When KMgF3 (Pm-3m, cubic perovskite) is measured, the unit cell is a = 3.989 Å. When NaMg2Al3Si2O10(OH)2 (preiswerkite-1M) is measured, the unit cell is a = 5.227 Å, b = 9.049 Å, c = 9.804 Å. Researchers measured Cu2SnS3 (tetragonal) and found that its unit cell is a = 5.426 Å. Researchers measured Sr2IrO4 (I41/acd, polycrystal, 298 K) and found that its unit cell is a = 5.498 Å, c = 25.812 Å. When Ce5Sn3Ag (P63/mcm, Hf5Sn3Cu type) is measured, the unit cell is a = 9.6 Å, c = 6.73 Å. When CsTcO4 (orthorhombic) is measured, the unit cell is a = 5.718 Å, c = 14.304 Å. Researchers measured ZnV2O4 (Fd-3m, spinel) and found that its unit cell is a = 8.41 Å. Researchers measured Cu31Sn8 (cubic) and found that its unit cell is a = 17.956 Å. Researchers measured SbNbO4 (stibiocolumbite) and found that its unit cell is a = 4.929 Å, b = 11.79 Å, c = 5.559 Å. When GdSi1.66 (P6/mmm, AlB2 type) is measured, the unit cell is a = 3.877 Å, c = 4.172 Å. When Bi12Cl14 is measured, the unit cell is a = 23.057 Å, b = 15.04 Å, c = 8.761 Å. When Ca2Al(PO4)2OH (bearthite, monoclinic) is measured, the unit cell is b = 5.734 Å. When CaPt2P1.43 (I4/mmm, stacking variant of CaBe2Ge2 type) is measured, the unit cell is a = 4.099 Å, c = 18.951 Å. Researchers measured PmPO4 and found that its unit cell is a = 6.72 Å, b = 6.89 Å, c = 6.37 Å. When CuSn (P63/mmc, NiAs type) is measured, the unit cell is a = 4.19 Å, c = 5.08 Å. When Ca4Ce8(CO3)12F8 (B4S4) is measured, the unit cell is a = 7.15 Å, c = 169.56 Å. Researchers measured SrCO3 (strontianite) and found that its unit cell is a = 5.13 Å, b = 8.42 Å. Researchers measured N (P63/mmc, hcp) and found that its unit cell is a = 4.05 Å. Researchers measured MgSiO3 (enstatite (orthopyroxene)) and found that its unit cell is a = 18.2 Å, b = 8.8 Å, c = 5.2 Å. Researchers measured SrGe (CrB type) and found that its unit cell is a = 4.82 Å, b = 11.39 Å, c = 4.167 Å. Researchers measured Ba(Er0.5Re0.5)O3 (Fm-3m, (NH4)3FeF6 type ordered perovskite) and found that its unit cell is a = 8.354 Å. When FeSi2 (β (luobushaite)) is measured, the unit cell is a = 9.874 Å, b = 7.784 Å, c = 7.829 Å. When Al2SiO5 (kyanite, 298 K) is measured, the unit cell is a = 7.126 Å. When S2NAsF6 (monoclinic, 293 K) is measured, the unit cell is a = 9.554 Å, b = 6.597 Å, c = 5.302 Å.